When Zn (for Ga, in the basal plane, 513 to 676 K) is measured, the activation energy of diffusion is 18.15 kcal/mol. Researchers measured Ti (Im-3m, polycrystal, β, higher-energy term of two listed, for P, 1223 to 1873 K) and found that its activation energy of diffusion is 56.5 kcal/mol. When Ti0.9U0.1 (γ, interdiffusion, for Ti, 1223 to 1348 K) is measured, the activation energy of diffusion is 33.8 kcal/mol. Researchers measured Fe0.99999Bi0.00001 (for Fe, 1023 to 1163 K) and found that its activation energy of diffusion is 62.27 kcal/mol. Researchers measured Cu0.8Ni0.1Zn0.1 (for Zn, 1073 to 1173 K) and found that its activation energy of diffusion is 47 kcal/mol. When Cd (for Au, along c, 448 to 583 K) is measured, the activation energy of diffusion is 25.47 kcal/mol. Researchers measured Pt (fcc, 14.9 at% Ni, for Ni, 1316 to 1674 K) and found that its activation energy of diffusion is 43.1 kcal/mol. When Ag0.9457Ge0.0543 (polycrystal, for Ag, 973 to 1123 K) is measured, the activation energy of diffusion is 44.2 kcal/mol.